Cu0.53Ni0.47 (273 to 373 K) was studied experimentally, and its thermal conductivity equals 22.2 W/(m K).
As measured, NaCl is found to have a thermal conductivity of 5.9 W/(m K).
As measured, Ti1.008S2 (polycrystal, lattice part, out-of-plane direction of sintered sample, along c, 660 K) is found to have a thermal conductivity of 1.8 W/(m K).
As measured, Fe is found to have a thermal conductivity of 69.8 W/(m K).
As measured, SiC (293 K) is found to have a thermal conductivity of 114 W/(m K).
Bi2Se3 (R-3m, tetradymite, 300 K) was studied experimentally, and its thermal conductivity equals 2.4 W/(m K).
AlN (film, approximate, thin film) was studied experimentally, and its thermal conductivity equals 3 W/(m K).
H2O (P63/mmc, ice Ih, 213.15 K) was studied experimentally, and its thermal conductivity equals 2.93 W/(m K).
WC was studied experimentally, and its thermal conductivity equals 121 W/(m K).
As measured, Ni is found to have a thermal conductivity of 99 W/(m K).
As measured, Sm2Zr2O7 (1373 K) is found to have a thermal conductivity of 1.5 W/(m K).
Pt (Fm-3m, fcc, 273 K) was studied experimentally, and its thermal conductivity equals 75 W/(m K).